Experimental results

[experimental] ZnSe (F-43m, zincblende, to rocksalt structure, 298 K): transition pressure = 14 GPa
[experimental] AlPO4 (berlinite, to crystalline high-pressure phase with six-coordinated Al, four-coordinated P; on compression, 298 K): transition pressure = 14 GPa
[experimental] InTaO4 (P2/c, wolframite, to post-wolframite structure with eight-fold coordinated cations): transition pressure = 13 GPa
[experimental] Pr (to alpha-uranium structure, approximate): transition pressure = 20 GPa
[experimental] TlNO3 (between phases II and III, 422.3 K): transition pressure = 1.2 GPa
[experimental] ThSb (Fm-3m, NaCl type, to CsCl type (coordination 6 to 8)): transition pressure = 9 GPa
[experimental] PbF2 (Fm-3m, β (cubic fluorite type), to α orthorhombic cotunnite type, approximate): transition pressure = 0.4 GPa
[experimental] Pm (cF4 (Cu type), to hR8 (Pr type), structure uncertain, 298 K): transition pressure = 18 GPa
[experimental] GeSe (crystalline phase): transition pressure = 25 GPa
[experimental] La (Fm-3m, β, fcc (Cu type), to La-IV, hR24, 298 K): transition pressure = 7 GPa
[experimental] PbF2 (Fm-3m, β, fluorite, to α-PbF2 (PbCl2 structure), static compression, 300 K): transition pressure = 0.4 GPa
[experimental] Bi (III', to Bi V, 298 K): transition pressure = 7.7 GPa
[experimental] Gd2O3 (Ia-3, C-type, to A-type hexagonal, on compression): transition pressure = 7 GPa
[experimental] NH4NO3 (I, to phase II, 459.8 K): transition pressure = 0.88 GPa
[experimental] KI (Fm-3m, NaCl-type, to CsCl-type structure): transition pressure = 1.9 GPa
[experimental] CaF2 (Fm-3m, fluorite, to PbCl2 type): transition pressure = 10 GPa
[experimental] Zr (ω, to bcc β phase): transition pressure = 30 GPa
[experimental] Cd0.7Mn0.3Te (F-43m, zincblende, to rock-salt (B1) structure): transition pressure = 2.8 GPa
[experimental] Pu0.92Am0.08 (Fm-3m, polycrystal, δ (fcc), onset on loading, to face-centred orthorhombic γ' (Fddd)): transition pressure = 0.7 GPa
[experimental] BiFeO3 (intermediate orthorhombic, to orthorhombic Pnma, 298 K): transition pressure = 11 GPa
[experimental] Gd2O3 (Ia-3, C-type, to A-type hexagonal, on compression): transition pressure = 12 GPa
[experimental] SrSe (Fm-3m, rock salt, to CsCl structure): transition pressure = 14 GPa
[experimental] EuO (Fm-3m, B1, to B2 structure, 298 K): transition pressure = 40 GPa
[experimental] Li3N (α, to hexagonal β phase): transition pressure = 0.5 GPa